Laboratory data

[experimental] UBi2 (+- sheet sequence, moments along c, 78 K): magnetic order = antiferromagnetic
[experimental] NH4CoF3: magnetic order = antiferromagnetic
[experimental] CeS: magnetic order = antiferromagnetic
[experimental] Sr0.33Ca0.67LaMnTiO6 (rhombohedrally distorted perovskite): magnetic order = ferromagnetic
[experimental] NdCo12B6 (R-3m, SrNi12B6 type): magnetic order = ferromagnetic
[experimental] Mn3(Cr(CN)6)2(H2O)15 (polycrystal): magnetic order = ferrimagnetic
[experimental] GdAu (Pm-3m, CsCl): magnetic order = antiferromagnetic
[experimental] LuCrO3 (orthorhombic, canted): magnetic order = antiferromagnetic